composition	elastic constant C33 (measured) [GPa]
Fe2SiO4 (fayalite (olivine), 298 K)	232
Cd (P63/mmc, hcp (Mg type))	50
H2O (hexagonal ice)	15
C (graphite, highly oriented pyrolytic graphite)	33
Cd (hexagonal, isothermal, 293 K)	51
Zn (adiabatic, 298 K)	61
SrSO4 (celestine, 293 K)	129
NaNO3 (soda niter, 298 K)	37
Be (hexagonal, adiabatic, 300 K)	336
Al2O3 (700 K)	483
AlN	390
Zn (295 K)	63
Sb (295 K)	45
SiO2 (α-quartz)	105
Ag2SO4(NH3)4 (P-421c, 293 K)	43
LaF3 (trigonal, 298 K)	222